Measured properties

composition & method & melting point [°C] \\
\hline
BaSiO3 (orthorhombic) & experiment & 1600 \\
TiRu (Pm-3m, CsCl type, congruent, assessed from thermal analysis) & experiment & 2130 \\
GaP (under 32 atm P vapour) & experiment & 1470 \\
TmI3 (R-3, FeCl3 type) & experiment & 1020 \\
Pt0.852Co0.148 (liquidus) & experiment & 1760 \\
Al (Fm-3m, fcc) & experiment & 660 \\
Ga (approximate) & experiment & 30 \\
Ba6In2Ge2Te15 (monoclinic) & experiment & 760 \\
Ca10(PO4)6F2 (fluorapatite, congruent, approximate) & experiment & 1650 \\
NbSi2 (hexagonal) & experiment & 1950 \\
Pb13O6Cl9Br5 (Fmm2, endothermic peak, compound decomposes) & experiment & 508 \\
Zn (P63/mmc, hcp) & experiment & 419 \\
Sr2V2O7 & experiment & 1010 \\
TeI4 & experiment & 280 \\
Ti2Cu (I4/mmm, MoSi2 type, incongruent, peritectic) & experiment & 1000 \\
V (Im-3m, bcc) & experiment & 1900 \\